Ti3O5 | experimental | formation enthalpy -2461 kJ/mol
YbCl3 | experimental | formation enthalpy -960 kJ/mol
Bi2SeO5 (polycrystal, 298.15 K) | experimental | formation enthalpy -884.5 kJ/mol
SrSO4 (Pnma, celestite, 298.15 K) | experimental | formation enthalpy -1450 kJ/mol
CuSO4(H2O)3 (bonattite, 298 K) | experimental | formation enthalpy -1684.3 kJ/mol
H2.00MoO3 (298 K) | experimental | formation enthalpy -813.5 kJ/mol
CuSbSe2 (298 K) | experimental | formation enthalpy -98.5 kJ/mol
Cu2O (Pn-3m, cuprite, 298 K) | experimental | formation enthalpy -168.6 kJ/mol
CaPb | experimental | formation enthalpy -119.7 kJ/mol
Fe2O3 (trigonal) | experimental | formation enthalpy -824 kJ/mol
MgSeO4(H2O)6 (powder, 298.15 K) | experimental | formation enthalpy -2781.4 kJ/mol
PrNi (298 K) | experimental | formation enthalpy -56.2 kJ/mol
Na2SO4 (298 K) | experimental | formation enthalpy -1384 kJ/mol
AlI3 (298.15 K) | experimental | formation enthalpy -314.6 kJ/mol
Co3S4 (linnaeite, 298 K) | experimental | formation enthalpy -347.5 kJ/mol
Na2Mg3Al2(Si4O11)2(OH)2 (glaucophane, 298 K) | experimental | formation enthalpy -11964 kJ/mol
SrCl2(H2O)2 | experimental | formation enthalpy -1436 kJ/mol
Na2Al2Si3O10(H2O)2 (natrolite, 298 K) | experimental | formation enthalpy -5732.7 kJ/mol
Ni2Si | experimental | formation enthalpy -139 kJ/mol
PuCl3 (298 K) | experimental | formation enthalpy -959.8 kJ/mol
VF3 (298.15 K) | experimental | formation enthalpy -1297 kJ/mol
TiO (cubic, 298 K) | experimental | formation enthalpy -518.6 kJ/mol
V5Si3 (tetragonal) | experimental | formation enthalpy -462.2 kJ/mol
Ce2O3 (298 K) | experimental | formation enthalpy -1800 kJ/mol